| formula | thermal conductivity [W/(m K)], experimental |
|---|---|
| PbSe (6.4e+17 carriers per cm³, n-type, Cu doped, 80 K) | 5 |